Experimental results

Measurements on Pd (intrinsic fault) yield a stacking-fault energy of 0.18 J/m².

Measurements on InAs (F-43m, zincblende) yield a stacking-fault energy of 0.03 J/m².